By experiment, one obtains for Ta0.98W0.02 (polycrystal, HV1, strip annealed 1150 °C 35 min) a Vickers hardness of 114 kgf/mm².
By experiment, one obtains for Al2Cu (tetragonal, 0.25 N load) a Vickers hardness of 595 kgf/mm².
Measurements on Cd0.96Zn0.04Te (300 K) yield a Vickers hardness of 60 kgf/mm².
Measurements on CaSO4(H2O)2 (gypsum, approximate value) yield a Vickers hardness of 60 kgf/mm².
Measurements on WC yield a Vickers hardness of 1720 kgf/mm².
Measurements on Ni (film, pulse jet-electrodeposited coating, no particles) yield a Vickers hardness of 431 kgf/mm².
By experiment, one obtains for Mo0.952Pt0.048 (186 K) a Vickers hardness of 757 kgf/mm².
By experiment, one obtains for Ag3SbS3 (pyrargyrite, perpendicular to cleavage) a Vickers hardness of 71 kgf/mm².